## Na2S (Fm-3m, anti-fluorite)
Experimental results
unit cell: a = 6.52 Å

## CuTeCl (I41/amd)
Experimental results
unit cell: a = 15.609 Å, c = 4.795 Å

## Mg14Si5O24 (anhydrous B, Pmcb setting)
Experimental results
unit cell: a = 5.868 Å, b = 14.178 Å, c = 10.048 Å

## TlBa2Ca2Cu3O9 (Tl-1223, self-flux grown, nominal oxygen content)
Experimental results
unit cell: a = 3.853 Å

## K2Cr2O7 (α)
Experimental results
unit cell: a = 7.466 Å, b = 13.409 Å, c = 7.386 Å

## Ca3Cr2Si3O12 (Ia-3d, garnet, 299 K)
Experimental results
unit cell: a = 11.999 Å

## VO2 (P42/mnm, rutile, 346 K)
Experimental results
unit cell: a = 4.551 Å, c = 2.851 Å

## Ce1.5Pr0.5PbSi2S8 (trigonal)
Experimental results
unit cell: a = 8.992 Å, c = 26.725 Å

## SmFe10.5Mo1.5 (I4/mmm, ThMn12 type)
Experimental results
unit cell: a = 8.572 Å, c = 4.788 Å

## (NH4)3ThF7
Experimental results
unit cell: a = 13.944 Å, b = 7.928 Å, c = 7.041 Å

## PbSe (Fm-3m, rocksalt)
Experimental results
unit cell: a = 6.122 Å

## Co3Sn2S2 (rhombohedral, 300 K)
Experimental results
unit cell: c = 13.19 Å

## FeSb2S4 (berthierite)
Experimental results
unit cell: a = 11.423 Å, c = 3.765 Å

## Sr8La2(PO4)4(SiO4)2F2 (P63/m, powder, apatite)
Experimental results
unit cell: a = 9.735 Å, c = 7.281 Å

## Ag7GeSe5I (cubic, ambient pressure)
Experimental results
unit cell: a = 11.02 Å

## NpS3 (ZrSe3 type)
Experimental results
unit cell: a = 5.36 Å, b = 3.87 Å

## Cr2N (P-31m, N sites partially disordered)
Experimental results
unit cell: a = 4.8 Å, c = 4.472 Å

## Se (β, monoclinic)
Experimental results
unit cell: a = 12.77 Å, b = 8.06 Å, c = 9.27 Å

## Bi5TiNbWO15 (Aurivillius m=1.5, 298 K)
Experimental results
unit cell: a = 5.423 Å, b = 5.403 Å, c = 41.744 Å

## Ba2Y5B5O17 (orthorhombic)
Experimental results
unit cell: a = 17.395 Å, b = 6.659 Å, c = 13.049 Å

## PrP5O14 (monoclinic I)
Experimental results
unit cell: a = 8.78 Å, b = 9.02 Å, c = 13.03 Å

## SnCr3N (Pm-3m, cubic antiperovskite)
Experimental results
unit cell: a = 3.974 Å

## Ca2Al(OH)6Cl0.5(CO3)0.25(H2O)2.4 (hydrocalumite)
Experimental results
unit cell: a = 10.02 Å, b = 5.751 Å, c = 16.286 Å

## Ho (P63/mmc, A3)
Experimental results
unit cell: a = 3.576 Å, c = 5.614 Å